Measured properties

composition & method & defect level above the valence band [eV] \\
\hline
GaAs (acceptor, first of two levels, for Li) & experiment & 0.023 \\
Si (interstitial, donor, (+/0), for C) & experiment & 0.27 \\
GaAs (for Sn) & experiment & 0.17 \\
Ge (acceptor, single vacancy, for vacancy) & experiment & 0.2 \\
Si (hole trap, for Pd) & experiment & 0.32 \\
Si (donor, interstitial carbon (split-interstitial), for C) & experiment & 0.28 \\
Ge (deep acceptor, for Cu) & experiment & 0.3 \\
Ge (proton-irradiated p-type, for divacancy-hydrogen related defect) & experiment & 0.3 \\
InP (acceptor, Ni3+/Ni2+, p-type, approximate, for Ni) & experiment & 0.48 \\
Si (for CrB pair) & experiment & 0.29 \\
Si (donor, 0/+, substitutional, for Pt) & experiment & 0.31 \\
GaN (deep acceptor, approximate, Fermi level pinning position, for C) & experiment & 0.9 \\
Si (deep level, depends on quenching rate, for Fe) & experiment & 0.33 \\
SiC (3C, acceptor, for Ga, 300 K) & experiment & 0.344 \\
Si (donor 0/+, substitutional, for Pt) & experiment & 0.31 \\
Si (electron-irradiated p-type, optical threshold, tentative assignment, for interstitial-boron complex, second unstable configuration, 21 K) & experiment & 0.53 \\
Si (electron-irradiated p-type Cz, for interstitial carbon-interstitial oxygen complex) & experiment & 0.36 \\
Si (p-type epitaxial, for interstitial boron-substitutional carbon pair) & experiment & 0.27 \\
Ge (deep acceptor, for Mn) & experiment & 0.16 \\
Ge (interstitial Cu, deep donor, level H3, p-type, for Cu) & experiment & 0.23 \\
Ge (for Hg) & experiment & 0.086 \\
GaAs (F-43m, zincblende, acceptor, for Zn) & experiment & 0.0307 \\
Ge (dopant ionization energy, extrinsic photoconductor, for Cu) & experiment & 0.041 \\
Si (neutron-irradiated p-type, tentative identification, for divacancy) & experiment & 0.18 \\
CdS (for Cu) & experiment & 1.1 \\
Si (film, acceptor, substitutional, epitaxial film, for B) & experiment & 0.05 \\
Si (for interstitial chromium-substitutional boron pair) & experiment & 0.29 \\
ZnTe (doubly ionized native acceptor, for Zn vacancy) & experiment & 0.2 \\
InP (hole trap activation energy, p-type, 1 MeV electron irradiated, for point defect-Zn complex) & experiment & 0.52 \\
GaAs (for Cu) & experiment & 0.21 \\
SiC (4H, acceptor, activation energy, approximate, for Al) & experiment & 0.24 \\
GaP (A center, thermal energy, for Cu) & experiment & 0.58 \\